Laboratory data

[lab-measured] BaTiO3 (at 546 nm, r51, clamped): Pockels coefficient = 820 pm/V
[lab-measured] HgS (at 633 nm, α (cinnabar), r11, unclamped): Pockels coefficient = 3.1 pm/V
[lab-measured] LiNbO3 (at 633 nm, rc, unclamped): Pockels coefficient = 19 pm/V
[lab-measured] GaAs (F-43m, zincblende, r41): Pockels coefficient = -1.6 pm/V
[lab-measured] KH2AsO4 (at 535 nm, tetragonal, r63, clamped, 293 K): Pockels coefficient = 8.3 pm/V
[lab-measured] ZnS (at 630 nm, hexagonal (6mm), r33, clamped): Pockels coefficient = 1.85 pm/V
[lab-measured] LiNbO3 (r22, unclamped, 298 K): Pockels coefficient = 7 pm/V
[lab-measured] LiNbO3 (at 633 nm, r33, clamped and unclamped equal, absolute value, congruent, doped 2.5 mol% ZrO2): Pockels coefficient = 28 pm/V
[lab-measured] ZnSe (at 546 nm, cubic, r41): Pockels coefficient = 2 pm/V
[lab-measured] ZnSe (at 10600 nm, r41): Pockels coefficient = 2.2 pm/V
[lab-measured] LiNbO3 (at 633 nm, r33, clamped and unclamped equal, absolute value, congruent, 0.625 mol% ZrO2): Pockels coefficient = 29.5 pm/V
[lab-measured] LiNbO3 (r51 = r42): Pockels coefficient = 32.6 pm/V